- Zn0.95Mg0.05TiO3 (ceramic, at microwave frequencies, sintered at 900 C): static permittivity (measured) 21